Reported measurements

compound, source, Debye temperature [K]
CdTe (cubic), measured, 160
"MgAl2O4 (elastic, 700 K)", measured, 845